Experimental results

According to lab measurements, TeO2 (P41212, paratellurite, peak value, along [110], 5 K) has a thermal conductivity of 10.8 W/(cm K). In the laboratory, SiC (6H, 600 K) shows a thermal conductivity of 1.15 W/(cm K). According to lab measurements, BeO (ceramic, 98% pure, density 2.9 g/cm3, 673 K) has a thermal conductivity of 0.7 W/(cm K). In the laboratory, NaCl (rock salt, 373.2 K) shows a thermal conductivity of 0.0485 W/(cm K). In the laboratory, U0.926Y0.074O2 (ceramic, 95.3% dense, 870.2 K) shows a thermal conductivity of 0.0359 W/(cm K). According to lab measurements, CaMoO4 (I41/a, scheelite) has a thermal conductivity of 0.04 W/(cm K). In the laboratory, Al2O3 (specimen density and purity not shown, 783.2 K) shows a thermal conductivity of 0.094 W/(cm K). According to lab measurements, CaSnO3 (ceramic, sample density 5.08 g/cm3, water absorption 0.57%, 317.9 K) has a thermal conductivity of 0.0302 W/(cm K). According to lab measurements, GaAs (cubic) has a thermal conductivity of 0.5 W/(cm K). In the laboratory, Sc2O3 (713 K) shows a thermal conductivity of 0.042 W/(cm K). According to lab measurements, Na (bcc, 298 K) has a thermal conductivity of 1.35 W/(cm K). In the laboratory, SnO2 (ceramic, 98 wt% SnO2, bulk density 6.56 g/cm3, 382.8 K) shows a thermal conductivity of 0.239 W/(cm K).